compound, source, resistivity [μΩ cm]
"NiSi2 (film, 56 nm layer, Ni-implanted Si, as implanted, Si:Ni 2.15, 300 K)", experimental, 76
W (273 K), experimental, 5
Rh (600 K), experimental, 12
"Co72B24C4 (amorphous, 298 K)", experimental, 117
"Zr (printed as conductivity, 273 K)", experimental, 42
"Sm (R-3m, α-Sm type, 298 K)", experimental, 94
"Cu (0% cold work, from relative conductivity)", experimental, 1.7
"Ga (along c, 293 K)", experimental, 54